Laboratory data

Experiment gives CsCdYSe3 (orthorhombic, calculated from X-ray cell, 153 K) a density of 5.114 g/cm³.
Experiment gives Mn23C6 (Fm-3m, Cr23C6 type) a density of 7.53 g/cm³.
Experiments find that LiH (Fm-3m, NaCl type) has a density of 0.778 g/cm³.
Experiments find that TlCl (cubic) has a density of 7.02 g/cm³.
Experiments find that CuAlO2 (rhombohedral) has a density of 5.104 g/cm³.
Experiment gives CoO (cubic, 298 K) a density of 6.438 g/cm³.
Experiment gives ThSe0.9 (Fm-3m, NaCl type, observed density, Th-rich phase limit) a density of 9.9 g/cm³.
Experiments find that CdEr4S7 (C2/m, monoclinic) has a density of 6.45 g/cm³.
Experiment gives Fe (Im-3m, α, bcc (A2)) a density of 7.861 g/cm³.
Experiments find that Ce2Mg3(NO3)12(H2O)24 (298 K) has a density of 2.1 g/cm³.
Experiment gives MgSiO3 (enstatite (orthorhombic), 293 K) a density of 3.18 g/cm³.
Experiments find that Fe (Fm-3m, γ (ccp), 1663 K) has a density of 7.4 g/cm³.
Experiment gives Ta2O5 (given as specific gravity) a density of 8.2 g/cm³.
Experiment gives As (γ, yellow, rhombic, 293 K) a density of 1.97 g/cm³.
Experiments find that FeTiO3 (R-3, ilmenite) has a density of 4.82 g/cm³.
Experiments find that CaAl2O4(H2O)10 (hexagonal CAH10) has a density of 1.72 g/cm³.
Experiment gives CeN (cubic, theoretical (fully dense) density) a density of 8.09 g/cm³.
Experiments find that MgCO3(H2O)5 (lansfordite, calculated density) has a density of 1.73 g/cm³.
Experiments find that NaAl(SO4)2(H2O)12 (cubic) has a density of 1.67 g/cm³.
Experiments find that Mg (wrought) has a density of 1.74 g/cm³.
Experiment gives Sr (Fm-3m, fcc, 298 K) a density of 2.583 g/cm³.
Experiment gives Nb3I8 (R-3m, β) a density of 6.171 g/cm³.
Experiment gives PbO (given as specific gravity) a density of 9.5 g/cm³.
Experiments find that Pb4Ag4Sb12S24 (andorite, 298 K) has a density of 5.35 g/cm³.